NiRh2Te4 (trigonal, 298 K) | experimental | unit cell a = 3.966 Å
KNbO3 (orthorhombic perovskite, Amm2) | experimental | unit cell a = 3.971 Å, b = 5.697 Å, c = 5.723 Å
Na3CsP4O12(H2O)4 (orthorhombic) | experimental | unit cell a = 14.5 Å, b = 7.804 Å, c = 7.006 Å
W2B (tetragonal) | experimental | unit cell a = 5.56 Å